Reported measurements

[measured] TiC (cubic): linear thermal expansion coefficient = 7.95 10⁻⁶/K
[measured] V (Im-3m, bcc): linear thermal expansion coefficient = 7.8 10⁻⁶/K
[measured] Be (grade O-30, 298 K): linear thermal expansion coefficient = 11.38 10⁻⁶/K
[measured] SiC (P63mc, 6H, along c, 298 K): linear thermal expansion coefficient = 3.2 10⁻⁶/K
[measured] V2AlC (polycrystal, 211 MAX phase): linear thermal expansion coefficient = 9.4 10⁻⁶/K
[measured] Hg (solid, in the basal plane, 83 to 113 K): linear thermal expansion coefficient = 33.4 10⁻⁶/K
[measured] Ta5Si3 (P63/mcm, D8_8, along c, 293 to 1273 K): linear thermal expansion coefficient = 6.6 10⁻⁶/K
[measured] ZrSiO4 (I41/amd, zircon, in the basal plane): linear thermal expansion coefficient = 3.7 10⁻⁶/K